Values from experiment

- SiO2 (at 589 nm, keatite, in the basal plane, 293 K): refractive index (measured) 1.522
- PbO (at 589 nm, lithargite (biaxial), middle principal value): refractive index (measured) 2.61
- K2Ca(CO3)2 (at 589 nm, fairchildite, in the basal plane): refractive index (measured) 1.533
- Na2Mg6Si8O22F2 (C2/m, at 589 nm, fluor-magnesio-richterite, least principal value): refractive index (measured) 1.5756